compound, source, density [g/cm³]
"Si (cubic, 298 K)", lab-measured, 2.331